Reported measurements

UAs0.35P0.65 | measured | Néel temperature 117 K
MnTe (stoichiometric) | measured | Néel temperature 305.5 K
CeCoGe3 (I4mm, BaNiSn3 type, approximate, upper of two transitions, possibly antiferromagnetic) | measured | Néel temperature 21 K
Au2Mn (body-centred tetragonal) | measured | Néel temperature 363 K
FeCl2(H2O)4 (zero field) | measured | Néel temperature 1.1 K
MnO2 (P42/mnm, rutile, weighted mean of several measurement methods) | measured | Néel temperature 86 K
HoPd2Sn (Fm-3m, L2_1 (Heusler)) | measured | Néel temperature 5 K
FeOOH (γ) | measured | Néel temperature 77 K
Ho (helical to paramagnetic transition) | measured | Néel temperature 132 K
ZnFe2O4 (Fd-3m, normal spinel, bulk) | measured | Néel temperature 10.5 K
PrCu2Si2 | measured | Néel temperature 20.8 K
CoCl2(H2O)6 (C2/m) | measured | Néel temperature 2.29 K
Ho0.5Lu0.5B12 | measured | Néel temperature 3.5 K
Nd0.5Sr0.5MnO3 (Pnma, CE-type, concomitant with charge ordering, from ferromagnetic metal on cooling) | measured | Néel temperature 160 K
GdFeO3 (Gd ordering, for Gd) | measured | Néel temperature 2.16 K
TbRh1.2Ru0.8Si2 (spin-glass or micromagnetic behaviour at 4.2 K) | measured | Néel temperature 15 K
CrSb (hexagonal) | measured | Néel temperature 705 K
YbNiB4 (upper of two transitions) | measured | Néel temperature 5.4 K
Pr2Ru2O7 (Fd-3m, pyrochlore, Ru sublattice ordering) | measured | Néel temperature 160 K
KFe3AlSi3O10(OH)2 (annite) | measured | Néel temperature 58 K
DyCu6Al6 (I4/mmm, ThMn12 type) | measured | Néel temperature 3.9 K
DyFeO3 (perovskite, Fe sublattice) | measured | Néel temperature 645 K
La0.72Sr2.28Mn2O7 (powder, n=2 Ruddlesden-Popper) | measured | Néel temperature 175 K
UPt3 (hexagonal, approximate, small-moment state) | measured | Néel temperature 6 K